Measured properties

According to lab measurements, KH2PO4 (unclamped, in the basal plane) has a static permittivity of 42.

In the laboratory, (NH4)H2PO4 (tetragonal (-42m), low frequency, along c) shows a static permittivity of 16.

In the laboratory, NH4H2PO4 (in the basal plane) shows a static permittivity of 58.

In the laboratory, CaF2 (fluorite, at 640 kHz) shows a static permittivity of 6.7.

In the laboratory, PbSe (low frequency, 77 K) shows a static permittivity of 227.

In the laboratory, Ba5SrNb4TiO18 (ceramic, at microwave frequency) shows a static permittivity of 47.9.

According to lab measurements, Ba4.2Sm9.2Ti18O54 (ceramic, at 4.6 GHz) has a static permittivity of 82.5.

In the laboratory, Pb0.4Ca0.6Mg0.3333Nb0.6667O3 (ceramic, at 5 GHz) shows a static permittivity of 66.3.

According to lab measurements, SiO2 (amorphous, quartz glass) has a static permittivity of 3.75.

In the laboratory, Mg0.95Zn0.05TiO3 (ceramic, at 7 GHz) shows a static permittivity of 17.1.

According to lab measurements, Pb0.9Sr0.1(Zn0.333Nb0.667)0.2(Zr0.5Ti0.5)0.8O3 (ceramic, poled ceramic, tetragonal and rhombohedral phases coexist) has a static permittivity of 1832.

According to lab measurements, Ta2O5 (amorphous, film, at 1 MHz, 35 nm film, TiN electrode, corrected for assumed 2 nm interfacial SiO2) has a static permittivity of 20.

In the laboratory, Ba4(Pr0.5Sm0.5)9.3333Ti16.75Al1.6667O54 (ceramic, tungsten bronze, microwave frequency) shows a static permittivity of 72.5.

According to lab measurements, Lu2O3 (at 0.5 to 1.5 MHz, 293 K) has a static permittivity of 12.9.

In the laboratory, FeO(OH) (298 K) shows a static permittivity of 11.7.

According to lab measurements, LiNbO3 (eps33, along c) has a static permittivity of 28.

In the laboratory, Al2O3 (film, sputtered) shows a static permittivity of 8.4.

According to lab measurements, Sr0.5Ba0.5Nb2O6 (ceramic, tetragonal, at 10 kHz, approximate, sintered at 1400 C, 298 K) has a static permittivity of 900.

According to lab measurements, Bi4Ti3O12 (ceramic, Nb-doped, eps33 at constant stress, poled) has a static permittivity of 181.

In the laboratory, Ba2MgWO6 (ceramic, perovskite, microwave frequency) shows a static permittivity of 20.

In the laboratory, PbZr0.45Ti0.47Ni0.027Sb0.054O3 (ceramic, poled, eps33 at constant stress) shows a static permittivity of 2050.

According to lab measurements, BaTiO3 (piezoelectric transducer material, density 5.7 g/cm3) has a static permittivity of 1700.

In the laboratory, BaSO4 (barite, static; vertical axis, along c) shows a static permittivity of 7.

According to lab measurements, ZnTe (unclamped, low frequency) has a static permittivity of 10.1.

According to lab measurements, CdS (P63mc, wurtzite, clamped, 298 K) has a static permittivity of 8.7.

According to lab measurements, SiO2 (amorphous, fused silica, typical approximate value) has a static permittivity of 3.6.

In the laboratory, CaF2 (Fm-3m, fluorite, colourless, 298 K) shows a static permittivity of 6.8.

In the laboratory, KBr shows a static permittivity of 4.52.

In the laboratory, SrSO4 (298 K) shows a static permittivity of 11.5.

According to lab measurements, BaFeF4 (at 100 MHz, along a, 298 K) has a static permittivity of 11.

In the laboratory, LiTaO3 (y cut, z propagation, SAW substrate value) shows a static permittivity of 47.

In the laboratory, CaNb2O6 (at 5 to 500 kHz, along a, 298 K) shows a static permittivity of 22.8.